W (Im-3m, bcc, 2000 K) by measurement -> thermal conductivity 103 W/(m K)
Al2O3 (ceramic, 99.6% alumina, grain size below 1.0 um, 293 K) by measurement -> thermal conductivity 35 W/(m K)